Laboratory data

According to lab measurements, KI (Fm-3m, polycrystal, NaCl structure, derived from elastic constants and density, VRH average) has a transverse speed of sound of 1.371 km/s.
In the laboratory, Bi12GeO20 (piezoelectrically excited pure shear mode, along [100]) shows a transverse speed of sound of 1.646 km/s.
According to lab measurements, Nd3Ga5O12 (Ia-3d, garnet, cubic, Hill average of single-crystal constants, 293 K) has a transverse speed of sound of 3.554 km/s.
In the laboratory, Na0.44Ca0.56Al1.56Si2.44O8 (plagioclase, displacement along [0-11], along [011]) shows a transverse speed of sound of 4.8 km/s.
According to lab measurements, ZnS (hexagonal, polarised along [001], along [100], 293 K) has a transverse speed of sound of 2.652 km/s.
According to lab measurements, NaCl (Fm-3m, polycrystal, NaCl structure, derived from elastic constants and density, VRH average) has a transverse speed of sound of 2.591 km/s.
According to lab measurements, Si has a transverse speed of sound of 5.84 km/s.
In the laboratory, MgCO3 (R-3c, calcite type, Hill average of single-crystal stiffnesses, 298 K) shows a transverse speed of sound of 4.751 km/s.
In the laboratory, B4C (ceramic, hot pressed, 97% purity, 99% dense, average of seven samples) shows a transverse speed of sound of 8.75 km/s.
According to lab measurements, Ti2O3 (R-3c, α-Al2O3 type, Hill average of single-crystal constants, 300 K) has a transverse speed of sound of 4.529 km/s.
According to lab measurements, Pb5(SiO4)(VO4)2 (hexagonal, along c, 293 K) has a transverse speed of sound of 1.73 km/s.
In the laboratory, Al2O3 (polycrystal, Lucalox, 298 K) shows a transverse speed of sound of 6.392 km/s.